Task: give the experimental result for CePtAl2 (polycrystal).
Answer: Curie temperature 2.7 K

Q: What Curie temperature has been measured for Co (cubic)?
A: 1404 K.

Q: What Curie temperature has been measured for Y2Fe14B?
A: 586 K.

Task: give the experimental result for Lu2Co17.
Answer: Curie temperature 1192 K

Task: give the experimental result for La1.2Sr1.5Ca0.3Mn1.99Cu0.01O7 (I4/mmm, tetragonal bilayered perovskite, 3D ferromagnetic ordering, maximum dM/dT; in-plane order sets in higher).
Answer: Curie temperature 44 K

Task: give the experimental result for LaBaMn2O6 (A-site-ordered double perovskite, approximate).
Answer: Curie temperature 335 K

Task: give the experimental result for Fe0.040Pd0.960 (hydrogen free).
Answer: Curie temperature 106 K

Task: give the experimental result for Cr1.75CuRh0.25Se4 (spinel).
Answer: Curie temperature 425 K

Q: What Curie temperature has been measured for Pr0.7Ca0.3Mn0.8Cr0.2O3 (Pnma, orthorhombic perovskite)?
A: 155 K.

Task: give the experimental result for BaFe12O19 (P63/mmc, M-type hexaferrite, bulk, flux grown).
Answer: Curie temperature 724 K

Task: give the experimental result for Fe2CrAl (Pm-3m, powder, B2 type, short-range order probe, below bulk value).
Answer: Curie temperature 348 K

Q: What Curie temperature has been measured for Gd2Fe14C (powder)?
A: 630 K.